In the laboratory, KSr2Nb5O15 (tetragonal tungsten bronze, along c, 295 K) shows a spontaneous polarisation of 29 μC/cm².
According to lab measurements, LiNbO3 (trigonal, along c, 298 K) has a spontaneous polarisation of 71 μC/cm².
In the laboratory, YbMnO3 (P63cm, hexagonal) shows a spontaneous polarisation of 5.5 μC/cm².
In the laboratory, Bi4Ti3O12 (monoclinic, component along principal axis 3, along c, 298 K) shows a spontaneous polarisation of 5 μC/cm².
In the laboratory, BaMgF4 shows a spontaneous polarisation of 7.7 μC/cm².
In the laboratory, Pb(Zr0.4Ti0.6)O3 (film, polarization charge from switching, epitaxial film with some a-domains, along c) shows a spontaneous polarisation of 65 μC/cm².
According to lab measurements, NH4V(SO4)2(H2O)12 (alum, 114 K) has a spontaneous polarisation of 1 μC/cm².
In the laboratory, Ba0.52Sr0.48Nb2O6 (300 K) shows a spontaneous polarisation of 29.2 μC/cm².
In the laboratory, BaTiO3 (temperature not clearly stated, along c) shows a spontaneous polarisation of 26 μC/cm².
According to lab measurements, SbSI (Pna21) has a spontaneous polarisation of 25 μC/cm².
In the laboratory, Cd2Nb2O7 shows a spontaneous polarisation of 6 μC/cm².
In the laboratory, Gd2(MoO4)3 (β, along c) shows a spontaneous polarisation of 0.2 μC/cm².
In the laboratory, YMnO3 shows a spontaneous polarisation of 5.6 μC/cm².
In the laboratory, BaTiO3 (maximum (low-temperature saturation) value) shows a spontaneous polarisation of 26 μC/cm².
According to lab measurements, BaLi0.4Al1.6F0.8O3.2 has a spontaneous polarisation of 0.12 μC/cm².
In the laboratory, KH2PO4 (100 K) shows a spontaneous polarisation of 4.7 μC/cm².
According to lab measurements, BaTiO3 (saturation polarization) has a spontaneous polarisation of 26 μC/cm².
In the laboratory, KH2AsO4 (maximum, at the Curie point, along c) shows a spontaneous polarisation of 5 μC/cm².
According to lab measurements, NH4HSO4 (200 K) has a spontaneous polarisation of 0.8 μC/cm².
In the laboratory, BaTiO3 (remanent polarisation) shows a spontaneous polarisation of 26 μC/cm².
According to lab measurements, YMnO3 (hexagonal) has a spontaneous polarisation of 5.5 μC/cm².
In the laboratory, Sr0.25Ba0.75Nb2O6 (tetragonal, along c, 298 K) shows a spontaneous polarisation of 25 μC/cm².
In the laboratory, Gd2(MoO4)3 (298 K) shows a spontaneous polarisation of 0.2 μC/cm².
According to lab measurements, Ba2NaNb5O15 (tungsten bronze) has a spontaneous polarisation of 40 μC/cm².